composition	activation energy of diffusion (lab-measured) [kJ/mol]
Al0.506Li0.494 (polycrystal, for Li, 300 to 368 K)	11.7
Fe0.816Mn0.184 (for Mn, 1263 to 1513 K)	261.7
Al2O3 (for O)	787
MoSi2 (I4/mmm, C11b, for Mo, along c)	586
Pb (for Sb, 461 to 588 K)	92.9
Fe (Im-3m, α (bcc), for Fe)	247
Ni0.802Co0.198 (60Co tracer, for Co, 853 to 1253 K)	250.8
C (covalent carbon, for C)	683
Fe (fcc, for Ni)	267.8
Fe (γ, fcc, for Fe, 1444 to 1634 K)	284.1
Cu0.533Zn0.467 (polycrystal, β, disordered, for Zn, 773 to 1073 K)	92.3
Fe (fcc, for Fe)	269